Values from experiment

NaTaO3 (orthorhombic, direct) by measurement -> band gap 4.1 eV
SrTiO3 (298 K) by measurement -> band gap 3.2 eV
Lu2O3 (film, XPS) by measurement -> band gap 6.0 eV
CrSi2 (approximate value) by measurement -> band gap 0.4 eV
ZnTe by measurement -> band gap 2.39 eV
AgInS2 (chalcopyrite, direct, A transition, electroreflectance, 300 K) by measurement -> band gap 1.87 eV
Fe2O3 by measurement -> band gap 2.0 eV
AgInS2 by measurement -> band gap 1.95 eV
CdS (F-43m, zincblende, direct) by measurement -> band gap 2.31 eV
Cu3SbSe4 by measurement -> band gap 0.3 eV
GaP (indirect) by measurement -> band gap 2.27 eV
Cu2.90In0.10WO6 (polycrystal, approximate, In-doped n-type) by measurement -> band gap 2.0 eV
Cd4GeSe6 (direct, photocurrent quantum yield spectra) by measurement -> band gap 1.77 eV
CdS (direct, mainly room-temperature values) by measurement -> band gap 2.42 eV
CuCl by measurement -> band gap 3.3 eV
Mg0.22Zn0.78O (P63mc, film, wurtzite, approximate value) by measurement -> band gap 3.72 eV
LiNbO3 (ultraviolet reflectivity) by measurement -> band gap 4.19 eV
BiOBr by measurement -> band gap 2.64 eV
Al0.3Ga0.7As (film, approximate, barrier layer of laser heterostructure, nominal composition, surface photovoltage spectroscopy, 298 K) by measurement -> band gap 1.73 eV
KBa2Ta3O10 (powder) by measurement -> band gap 3.5 eV
GaAs (F-43m, zinc blende) by measurement -> band gap 1.52 eV
Fe2O3 (α, approximate) by measurement -> band gap 2.2 eV
InSb (direct, at the zone centre) by measurement -> band gap 0.23 eV
CdSe (direct, 300 K) by measurement -> band gap 1.8 eV
CuInTe2 (chalcopyrite) by measurement -> band gap 1.02 eV
B (R-3m, polycrystal, beta-rhombohedral, thermal gap from exp(-Eg/2kT) fit, intrinsic electrical conductivity) by measurement -> band gap 1.39 eV
ZnTe (approximate value) by measurement -> band gap 2.2 eV
Bi2O3 by measurement -> band gap 2.85 eV
VO2 (monoclinic M, approximate, insulating low-temperature phase) by measurement -> band gap 0.7 eV
BaTa2O6 (tetragonal) by measurement -> band gap 3.8 eV
GaSb (direct, Gamma8 to Gamma6) by measurement -> band gap 0.81 eV
RbCl (film, direct, Γ8- to Γ6+ interband transition, UV optical absorption, 10 K) by measurement -> band gap 8.5 eV